Laboratory data

Experiment gives Ti44Al56 an elastic constant C44 of 101 GPa.
Experiments find that Nb (bcc) has an elastic constant C44 of 29 GPa.
Experiments find that Ru (P63/mmc, hcp, 298 K) has an elastic constant C44 of 181 GPa.
Experiment gives AlSb (F-43m, ZnS type, adiabatic) an elastic constant C44 of 41 GPa.
Experiments find that Nb3Sn (24.5 at.% Sn, 35 K) has an elastic constant C44 of 27 GPa.
Experiment gives MgO (1473 K) an elastic constant C44 of 139 GPa.
Experiments find that Lu (P63/mmc, hcp, 300 K) has an elastic constant C44 of 27 GPa.
Experiments find that (Fe0.52Ca0.01Mn0.46)3Al2Si3O12 (garnet) has an elastic constant C44 of 94 GPa.
Experiments find that Al2O3 (R-3c, corundum, 600 K) has an elastic constant C44 of 139 GPa.
Experiments find that AgMg (beta', 300 K) has an elastic constant C44 of 48 GPa.
Experiments find that Y3Fe5O12 (Ia-3d, garnet, adiabatic, 298 K) has an elastic constant C44 of 76 GPa.
Experiments find that Pr (dhcp) has an elastic constant C44 of 14 GPa.
Experiments find that BaF2 (298 K) has an elastic constant C44 of 26 GPa.
Experiment gives Rb (78 K) an elastic constant C44 of 2 GPa.
Experiment gives CsCl (293 K) an elastic constant C44 of 8 GPa.
Experiment gives KTaO3 (cubic, 298 K) an elastic constant C44 of 109 GPa.
Experiment gives Ni2SiO4 (olivine, 298 K) an elastic constant C44 of 71 GPa.
Experiments find that KF (cubic, 298 K) has an elastic constant C44 of 12 GPa.
Experiments find that NH4Cl (cubic, 290 K) has an elastic constant C44 of 9 GPa.
Experiments find that Hf (P63/mmc, hcp, contains 4.1 mass% Zr, 73 K) has an elastic constant C44 of 60 GPa.
Experiments find that Al2O3 (α) has an elastic constant C44 of 147 GPa.
Experiment gives Ge (298 K) an elastic constant C44 of 67 GPa.
Experiments find that Si has an elastic constant C44 of 79 GPa.
Experiments find that NaMgF3 (orthorhombic perovskite, 298 K) has an elastic constant C44 of 47 GPa.
Experiments find that V (adiabatic, 293 K) has an elastic constant C44 of 43 GPa.
Experiments find that Mn3Al2Si3O12 (Ia-3d, spessartite, garnet, 95 mol% spessartite, 298 K) has an elastic constant C44 of 95 GPa.
Experiments find that Fe (Im-3m, bcc) has an elastic constant C44 of 117 GPa.
Experiments find that W (cubic, 297 K) has an elastic constant C44 of 161 GPa.
Experiments find that InSb (F-43m, β-ZnS type, 298 K) has an elastic constant C44 of 30 GPa.
Experiment gives Ti0.596Nb0.404 (β (bcc), annealed 65 h at 1700 C) an elastic constant C44 of 40 GPa.
Experiments find that Yb has an elastic constant C44 of 18 GPa.
Experiment gives Hf (P63/mmc, hcp, contains 4.1 mass% Zr, 298 K) an elastic constant C44 of 56 GPa.